Laboratory data

Pb5Sb4S11 (boulangerite, specific gravity of mineral) by measurement -> density 6.23 g/cm³
Th2Al (given as specific gravity) by measurement -> density 9.67 g/cm³
NaFeBa2Ce2Ti2(Si4O12)2O2(OH)(H2O) (orthojoaquinite-(Ce), orthorhombic, calculated from X-ray cell) by measurement -> density 4.14 g/cm³
Pu (α) by measurement -> density 19.6 g/cm³
Pt0.8987Ir0.1013 (polycrystal, annealed) by measurement -> density 21.53 g/cm³
Tb (298 K) by measurement -> density 8.19 g/cm³
AgNO3 (292 K) by measurement -> density 4.352 g/cm³
ZrF4 (monoclinic) by measurement -> density 4.6 g/cm³
CdGd2S4 (I-43d, Th3P4 type) by measurement -> density 5.82 g/cm³
Na2PtI6(H2O)6 by measurement -> density 3.707 g/cm³
NaAlSiO4 (nepheline) by measurement -> density 2.61 g/cm³
CaYb2O4 (Pnma, CaFe2O4 type, X-ray density) by measurement -> density 7.97 g/cm³
WSi2 (I4/mmm, C11b) by measurement -> density 9.9 g/cm³
Ca2Mg4FeSbO2(Si4Be2O18) (welshite, specific gravity, natural mineral) by measurement -> density 3.77 g/cm³
Nd2S3 (cubic) by measurement -> density 5.38 g/cm³
CaB2O4 (II, high-pressure form) by measurement -> density 2.885 g/cm³